Measured properties

As measured, BaTiO3 (tetragonal, constant stress, engineered domains, domain size 14 um, along [111], 298 K) is found to have a static permittivity of 1962. As measured, C (Fd-3m, diamond) is found to have a static permittivity of 5.68. As measured, LiTaO3 (1.2 to 200 MHz, along c) is found to have a static permittivity of 43. As measured, CuGaS2 (clamped, along a) is found to have a static permittivity of 9.3. As measured, Ca(Fe0.5Ta0.5)O3 (ceramic, perovskite, microwave frequency) is found to have a static permittivity of 32. BaO (at 1 MHz, 298 K) was studied experimentally, and its static permittivity equals 34. As measured, Ca(Li0.1667Nb0.3333Ti0.5)O3 (ceramic, microwave frequency, oxygen-deficient O3-δ) is found to have a static permittivity of 55. As measured, Ba2NaNb5O15 (constant stress (free), along a, 296 K) is found to have a static permittivity of 235. As measured, CaCO3 (R-3c, calcite, along c) is found to have a static permittivity of 8.03. LiNbO3 (constant stress, along a) was studied experimentally, and its static permittivity equals 85. As measured, HfO2 (film, 50 nm ALD film on copper, +/-2) is found to have a static permittivity of 16. As measured, (K0.5Na0.5)0.97(Nb0.96Sb0.04)O3 (ceramic, 0.2 wt% CeO2 added, sintered at 1100 C) is found to have a static permittivity of 444. As measured, Bi4(GeO4)3 (I-43d, eulytite, 298 K) is found to have a static permittivity of 16.4. ZnTe (clamped) was studied experimentally, and its static permittivity equals 10.1. As measured, La3Ga5.5Ta0.5O14 (langatate, along c) is found to have a static permittivity of 78.95. Sm(Co0.5Ti0.5)O3 (ceramic, orthorhombic perovskite, at microwave frequencies) was studied experimentally, and its static permittivity equals 26. As measured, LiTaO3 (0.02% Fe doped) is found to have a static permittivity of 43. As measured, S (orthorhombic, at 75 cm wavelength, along a) is found to have a static permittivity of 3.62. SrO was studied experimentally, and its static permittivity equals 13.1. As measured, Ba0.95Ca0.05Ti0.91Zr0.05Sn0.04O3 (ceramic, rhombohedral-orthorhombic-tetragonal phase boundary, 298 K) is found to have a static permittivity of 3500. As measured, SiO2 (quartz, at 1.6 MHz, along c) is found to have a static permittivity of 4.6. BaTiO3 (eps33, constant stress (free), along c) was studied experimentally, and its static permittivity equals 168. Ca3CuTa2O9 (ceramic, microwave frequency) was studied experimentally, and its static permittivity equals 23. MgAl2O4 (Fd-3m, ceramic, spinel, at 8.5 GHz, density 3.57 g/cm3) was studied experimentally, and its static permittivity equals 8.26. As measured, ZnS (α) is found to have a static permittivity of 8.3. PbTiO3 (tetragonal perovskite, constant stress, along a, 298 K) was studied experimentally, and its static permittivity equals 130. As measured, Sr2Nb2O7 (at 1 kHz, along b, 298 K) is found to have a static permittivity of 46. As measured, As2S3 (amorphous, glass, at 10^3-10^6 Hz) is found to have a static permittivity of 8.1. As measured, SmScO3 (amorphous, film, thin film on Si) is found to have a static permittivity of 29. As measured, SiO2 (amorphous, fused silica, second sample, 100 Hz to 10 kHz, 298 K) is found to have a static permittivity of 3.78. As measured, Ba3Sr2Ta4O15 (ceramic, microwave frequency) is found to have a static permittivity of 34.3. As measured, Bi2Zn0.6667Ta1.3333O7 (ceramic, monoclinic, approximate, microwave frequency, 0.5 wt% B2O3 sintering aid) is found to have a static permittivity of 63.